Values from experiment

## GdCd (Pm-3m, CsCl type)
Measured results
magnetic order: ferromagnetic

## CeZn (Pm-3m, CsCl type)
Measured results
magnetic order: antiferromagnetic

## GdIr2 (Fd-3m, MgCu2 type)
Measured results
magnetic order: ferromagnetic

## SrFe12O19 (hexagonal)
Measured results
magnetic order: ferrimagnetic

## DyNi2B2C (zero and low field, below metamagnetic transition)
Measured results
magnetic order: antiferromagnetic

## Fe(Pd0.666Au0.333)3 (atomically disordered by quenching and cold plastic deformation)
Measured results
magnetic order: ferromagnetic

## Gd22Fe68.2Co9.8
Measured results
magnetic order: ferrimagnetic

## Er0.15Dy0.85 (planar ferromagnet)
Measured results
magnetic order: ferromagnetic

## CoFeF5(H2O)2 (inverse weberite, frustrated, noncollinear)
Measured results
magnetic order: ferrimagnetic

## BiFeO3 (incommensurate cycloidal modulation)
Measured results
magnetic order: antiferromagnetic

## MnS2 (type AF3 ordering)
Measured results
magnetic order: antiferromagnetic

## NdCo8.4Mn3.6 (I4/mmm, ThMn12 type)
Measured results
magnetic order: ferromagnetic